Cu (173 K) | lab-measured | thermal conductivity 413 W/(m K)
Dy (total, at twice the Debye temperature) | lab-measured | thermal conductivity 11 W/(m K)
Al (polycrystal, spark plasma sintered, 99.3% dense, 298 K) | lab-measured | thermal conductivity 219 W/(m K)
Cu (commercial purity, electrolytic tough pitch, 293 K) | lab-measured | thermal conductivity 394 W/(m K)
Pt (smoothed fit to data, 298 K) | lab-measured | thermal conductivity 71.602 W/(m K)
CaMgSi2O6 (diopside, 293 K) | lab-measured | thermal conductivity 4.66 W/(m K)
V (Im-3m, bcc, 298 K) | lab-measured | thermal conductivity 31 W/(m K)
Cr23C6 (298 K) | lab-measured | thermal conductivity 19.67 W/(m K)